Experimental results

Researchers measured Ca3Fe2Si3O12 (Ia-3d, garnet, octahedral Fe3+ site, for Fe-O) and found that its bond length is 2.024 Å.
When NH4I (CsCl type, low-temperature form, for N-I) is measured, the bond length is 3.78 Å.
When Mg2SiO4 (Pnma, forsterite, Si-O(1), one bond, for Si-O) is measured, the bond length is 1.614 Å.
When CuSO4(H2O)5 (water 1, H1, for O-H) is measured, the bond length is 0.97 Å.
When NiSO4(H2O)6 (water H2O(2), first H, for O-H) is measured, the bond length is 0.97 Å.
Researchers measured InN (P63mc, wurtzite, for In-N) and found that its bond length is 2.156 Å.
When Eu0.013Si5.85Al0.137O0.163N7.837 (P63/m, powder, β-SiAlON (β-Si3N4 type), six equal bonds, mixed N/O site, dilute Eu in channel, for Eu-N) is measured, the bond length is 2.4932 Å.
When NaGe (mP32, closest Na-Ge approach, for Na-Ge) is measured, the bond length is 2.94 Å.